What is the bandgap of VRu? It has none, as it is a metal.

NbRuSi is a metal (E_g = 0 eV).